Q: What Young's modulus has been measured for V?
A: 137.9 GPa.

Task: give the experimental result for Ni (99.98% pure, annealed, 294 K).
Answer: Young's modulus 207 GPa

Task: give the experimental result for Al2O3 (R-3c, α (corundum), approximate).
Answer: Young's modulus 400 GPa

Q: What Young's modulus has been measured for Al2O3 (ceramic, engineering ceramic, density 3.8 g/cm3)?
A: 350 GPa.